SiC (4H, donor, hexagonal site, Nd 1.2e17 cm-3, for N) was studied experimentally, and its defect level below the conduction band equals 47 meV.

As measured, GaAs (donor, for Se) is found to have a defect level below the conduction band of 5.8 meV.

As measured, GaP (donor, P site, for O, 2 K) is found to have a defect level below the conduction band of 897 meV.

GaN (donor, for O) was studied experimentally, and its defect level below the conduction band equals 34 meV.

CdTe (donor, Cd site, extrapolated from excited-state series, for In) was studied experimentally, and its defect level below the conduction band equals 14 meV.

SiC (P63mc, 4H, donor, hexagonal site, for As) was studied experimentally, and its defect level below the conduction band equals 67 meV.

GaP (donor, P site, for O) was studied experimentally, and its defect level below the conduction band equals 898 meV.

C (film, diamond, donor, taking B acceptor level as 370 meV, for P) was studied experimentally, and its defect level below the conduction band equals 650 meV.

SiC (F-43m, 3C, donor, cubic site, for N) was studied experimentally, and its defect level below the conduction band equals 56 meV.

As measured, Ge (donor, valley-orbit split excited 1s(T2) state, for As) is found to have a defect level below the conduction band of 10 meV.

As measured, Si (double acceptor, -/2- level, substitutional, assuming temperature-independent capture cross section, for Cd) is found to have a defect level below the conduction band of 430 meV.

As measured, Si (double donor, singly ionized state (+/2+), ground state, for oxygen thermal donor TDD2) is found to have a defect level below the conduction band of 150 meV.

As measured, SiC (6H, donor, hexagonal (h) site, P-implanted and annealed layer, for P) is found to have a defect level below the conduction band of 80 meV.

As measured, SiC (F-43m, 3C, donor, isolated substitutional nitrogen, for N) is found to have a defect level below the conduction band of 54 meV.

Ga2O3 (C2/m, film, 3.2e+15 carriers per cm³, β, donor, Ga site, for Si) was studied experimentally, and its defect level below the conduction band equals 45 meV.

Ge (double donor, 0/+ transition, helium-like configuration, approximate, for oxygen-related thermal donor) was studied experimentally, and its defect level below the conduction band equals 16 meV.

As measured, Ge (donor, substitutional, for Sb) is found to have a defect level below the conduction band of 10 meV.

As measured, SiC (cubic, donor, C site, nitrogen assignment not proven, for N) is found to have a defect level below the conduction band of 54 meV.

As measured, Si (donor, substitutional, ground state, for P) is found to have a defect level below the conduction band of 46 meV.

ZnO (P63mc, wurtzite, donor, Zn site, for Ga) was studied experimentally, and its defect level below the conduction band equals 54 meV.

As measured, Ge (donor, approximate, for Sb) is found to have a defect level below the conduction band of 9.6 meV.

Si (interstitial double donor, first ionization (0/+), for Mg) was studied experimentally, and its defect level below the conduction band equals 107 meV.

GaP (donor, III site, for Sn) was studied experimentally, and its defect level below the conduction band equals 72 meV.

As measured, Si (double donor, 0/+, isolated, ground state 1s(A1), for S) is found to have a defect level below the conduction band of 318 meV.

CdS (donor, Cd site, for Ga) was studied experimentally, and its defect level below the conduction band equals 33 meV.

SiC (R3m, 15R, donor, shallower level (ED1), for N) was studied experimentally, and its defect level below the conduction band equals 34 meV.

As measured, GaN (shallow donor, low temperature, for O) is found to have a defect level below the conduction band of 34 meV.

GaAs (charge transition 0/+, n-type, isolated or complexed vacancy, for As vacancy) was studied experimentally, and its defect level below the conduction band equals 140 meV.

As measured, Si (for Bi) is found to have a defect level below the conduction band of 71 meV.

As measured, ZnO (P63mc, wurtzite, shallow donor, Zn site, for In, 4.2 K) is found to have a defect level below the conduction band of 63 meV.

GaN (film, donor, for O) was studied experimentally, and its defect level below the conduction band equals 33 meV.

GaP (donor, P site, for Se) was studied experimentally, and its defect level below the conduction band equals 103 meV.